compound & method & Poisson's ratio \\
\hline
(NH4)2SnCl6 (Hill average of single-crystal elastic constants, 292 K) & experiment & 0.24 \\
KBr (adiabatic, Hill average of single-crystal elastic constants, 298 K) & experiment & 0.276 \\
Sr (Fm-3m, fcc, 298 K) & experiment & 0.304 \\
La (hexagonal) & experiment & 0.288 \\
Cu (electrolytic tough pitch, C11000, 298 K) & experiment & 0.33 \\
SiC (P63mc, 6H, isotropic aggregate average from single-crystal elastic constants, 298 K) & experiment & 0.169 \\
NaCl (298 K) & experiment & 0.2 \\
SrTiO3 & experiment & 0.24 \\
Al2O3 (polycrystal, 298 K) & experiment & 0.233 \\
SiC (P63mc, 6H) & experiment & 0.17 \\
SiC (ceramic, pressure-assisted densification, density 3238 kg/m3) & experiment & 0.16 \\
PbS (Fm-3m, rock salt) & experiment & 0.28 \\
K (Im-3m, polycrystal, bcc, derived from measured elastic moduli) & experiment & 0.35 \\
Mg (polycrystal, drawn, annealed) & experiment & 0.306 \\
GaN & experiment & 0.31 \\
Ag (polycrystal, drawn rod) & experiment & 0.379 \\